Measured properties

composition	unit cell (measured)
Pb3Bi0.1Nb2O8.15	a = 7.46 Å, c = 48.17 Å
S(SCN)2	a = 10.12 Å, b = 12.83 Å, c = 4.34 Å
NaSH (Fm-3m, β (B1, rock-salt), high-temperature phase, above 360 K)	a = 6.06 Å
LiNi0.3133Mn0.3133Co0.3133Mg0.06O2 (powder, layered rock-salt, rhombohedral)	a = 2.87 Å, c = 14.26 Å
KCl (internal calibration standard)	a = 6.29 Å
NdFe12B6 (R-3m, rhombohedral)	a = 9.61 Å, c = 7.54 Å
Y1.82Ce0.18Mo3O12 (powder, orthorhombic, nominal Ce content, 413 K)	a = 10.38 Å, b = 10.38 Å, c = 10.6 Å
Th3P4 (I-43d, Th3P4 type)	a = 8.62 Å
Ir3Si (I4/mcm, U3Si type)	a = 5.22 Å, c = 7.95 Å
Ba8Al16Si30 (Pm-3n, type I clathrate, Al content approximate (x ~ 16))	a = 10.63 Å
Cu12As4S13 (tetrahedrite)	a = 10.19 Å
Cu2CdSnSe4 (tetragonal)	a = 5.83 Å
PbSnBi6S11 (orthorhombic)	a = 11.18 Å, b = 4.12 Å, c = 11.54 Å
K2CdNi(NO2)6	a = 10.3 Å
LaAl (polycrystal, CeAl type)	a = 9.53 Å, b = 7.73 Å, c = 5.81 Å
K3Ir(NO2)6 (Fm-3)	a = 10.59 Å
WO3 (triclinic)	b = 7.48 Å
SnO	a = 3.8 Å, c = 4.83 Å
Cr(NH3)5(H2O)(ClO4)3	a = 11.47 Å
Pd5As2 (trigonal polytype, c = 27.48 A)	c = 27.48 Å
(SnSe)1.15(V1.22Se2)3 (film)	c = 24 Å
Na2CO3(H2O)10	a = 12.75 Å, b = 9.01 Å, c = 12.6 Å
Ti (bcc, high-temperature phase, above 882 C)	a = 3.32 Å
Co(NH3)6I3 (J2_1 or related structure)	a = 10.89 Å